Values from experiment

[experimental] (ZrO2)0.97(Y2O3)0.01(Nd2O3)0.02 (ceramic, tetragonal, coated starting powder): Vickers hardness = 11.17 GPa
[experimental] TiB2 (1 N load): Vickers hardness = 25.5 GPa
[experimental] Y4Al2O9 (ceramic, YAM, intrinsic (load-independent) hardness): Vickers hardness = 4.3 GPa
[experimental] Al2SiO4F2 (topaz): Vickers hardness = 12.5 GPa